Experiments find that Bi2Te2S (tetradymite) has a density of 7.3 g/cm³.